Experimental results

| formula | melting point [°C], measured |
|---|---|
| CuAsS2 | 625 |
| F5SeOF | -54 |
| GaPr (incongruent) | 1044 |
| NO (solid) | -163.7 |
| NO2F (solid) | -166 |
| HfC0.94 | 3890 |
| Na2BeF4 | 578 |
| NiBi3 (incongruent) | 469 |
| CeC2 (congruent) | 2290 |
| Al23O27N5 (Fd-3m, ceramic, spinel (gamma-AlON)) | 2140 |
| Ag2In2GeSe6 (monoclinic, congruent) | 690 |
| Al2O3 (ceramic, pressureless sintered) | 2030 |